Values from experiment

compound	formation enthalpy (lab-measured) [kJ/mol]
CuWO4 (298 K)	-1105